Values from experiment

compound	activation energy of diffusion (measured) [eV]
Cu (for Cu, 1123 to 1333 K)	2.1